Reported measurements

Experiments find that AgAsS2 (photoconductivity spectral maximum, 293 K) has a smallest direct gap of 2.14 eV.
Experiment gives Pb0.95Mn0.05Te (Fm-3m, NaCl type, same for p-type and n-type samples, optical, 298 K) a smallest direct gap of 0.38 eV.
Experiments find that HgGa2S4 (I-4, thiogallate, optical, 300 K) has a smallest direct gap of 2.84 eV.
Experiment gives GaP (Γ15 valence band to Γ1 conduction band, reflectivity) a smallest direct gap of 2.8 eV.
Experiments find that SnS2 (P-3m1, CdI2 type (C6), direct transition, optical absorption) has a smallest direct gap of 2.88 eV.
Experiments find that InSe (rhombohedral) has a smallest direct gap of 1.35 eV.
Experiments find that Mg2Ge (Fm-3m, fluorite, Γ15 to Γ1 transition, from optical spectra) has a smallest direct gap of 1.6 eV.
Experiment gives AlP (F-43m, zincblende, excitonic gap, photoluminescence, 77 K) a smallest direct gap of 3.62 eV.
Experiment gives Ga0.25Al0.75As (film, electroreflectance, 300 K) a smallest direct gap of 2.49 eV.
Experiments find that CdIn2S4 (photovoltaic effect, 77 K) has a smallest direct gap of 2.65 eV.
Experiment gives C (Fd-3m, diamond, 298 K) a smallest direct gap of 7.2 eV.
Experiment gives GaP (F-43m, zincblende, 300 K) a smallest direct gap of 2.79 eV.
Experiment gives ZrS3 (ZrSe3 type, E perpendicular to b, optical absorption) a smallest direct gap of 2.57 eV.
Experiments find that AlP (300 K) has a smallest direct gap of 3.55 eV.
Experiment gives CdIn2Se4 (P-42m, pseudocubic, optical, 300 K) a smallest direct gap of 1.72 eV.
Experiment gives SiC (cubic, 300 K) a smallest direct gap of 6.0 eV.
Experiment gives AlSb (F-43m, zincblende, optical, 77 K) a smallest direct gap of 2.32 eV.
Experiments find that GaP (at zone centre, 298 K) has a smallest direct gap of 2.78 eV.
Experiment gives GaP (F-43m, zincblende, 0 K) a smallest direct gap of 2.8 eV.
Experiments find that SnS (orthorhombic, bulk) has a smallest direct gap of 1.3 eV.
Experiment gives Al0.53In0.47P (film, disordered alloy, on GaAs, photoreflectance, 12 K) a smallest direct gap of 2.71 eV.
Experiment gives AlAs (Γ point) a smallest direct gap of 3.13 eV.
Experiment gives Ga0.55Al0.45As (film, electroreflectance, 300 K) a smallest direct gap of 2.04 eV.
Experiment gives ZnSiAs2 (reflectance spectra, 300 K) a smallest direct gap of 2.12 eV.
Experiment gives GaP a smallest direct gap of 2.92 eV.
Experiment gives GaP (F-43m, zincblende, reflectance, 298 K) a smallest direct gap of 2.8 eV.
Experiment gives Ga2O3 (P63mc, ε (hexagonal)) a smallest direct gap of 5.0 eV.
Experiments find that AlAs has a smallest direct gap of 3.1 eV.
Experiment gives Si (onset of direct optical absorption) a smallest direct gap of 3.4 eV.
Experiments find that WSe2 (2H) has a smallest direct gap of 1.73 eV.
Experiments find that CaF2 (Fm-3m, fluorite, Γ15-Γ1 interband transition, above exciton peak, reflection spectra) has a smallest direct gap of 11.7 eV.
Experiment gives GaP (first direct optical transition) a smallest direct gap of 2.76 eV.